Measured properties

formula	elastic constant C12 (measured) [GPa]
RbBr (260 K)	4.82
Na0.71Ca0.29Al1.29Si2.71O8 (plagioclase, natural An29, finely twinned, treated as monoclinic, X=a Y=b Z=c*)	41.7
PbMoO4 (tetragonal 4/m)	68.3
Th (140 K)	48.3
Hf (73 K)	74.7
PbMoO4 (tetragonal, 293 K)	63.2
W	198
SiC (constants of hexagonal form)	92
RbBr (cubic, 300 K)	5
TiO2 (P42/mnm, rutile)	176.6
GaN (P63mc, wurtzite, 298 K)	145
Y3Fe5O12	107.7